Reported measurements

## Co1.9Mn1.1O4 (spinel)
Experimental results
Curie temperature: 190 K

## Cu2MnSn (Fm-3m, L2_1)
Experimental results
Curie temperature: 503 K